composition & method & resistivity [μΩ cm] \\
\hline
TaSi2 (hexagonal) & experiment & 46.1 \\
Nb0.975Cr0.025 & experiment & 17.5 \\
PtSi & experiment & 35 \\
Fe (commercially pure, 293 K) & experiment & 10.1 \\